Experimental results

- H3PO4: melting point (lab-measured) 42.5 °C
- FeB (congruent): melting point (lab-measured) 1590 °C
- Ho (P63/mmc, hcp): melting point (lab-measured) 1470 °C
- Al(PO3)3 (approximate): melting point (lab-measured) 1527 °C
- NaK2(NH2)3 (incongruent): melting point (lab-measured) 120 °C
- Na3Al(SO4)3: melting point (lab-measured) 675 °C
- LiCdBO3 (P6/m, β, hexagonal, incongruent): melting point (lab-measured) 867 °C
- VO (approximate): melting point (lab-measured) 1800 °C